composition	Frenkel pair formation energy (experimental) [eV]
CaF2 (fluorite, for F)	2.8
AgCl (formation enthalpy, for Ag)	1.49
BaF2 (anion Frenkel pair, for F)	1.9
SrF2 (Fm-3m, fluorite, for F)	2.21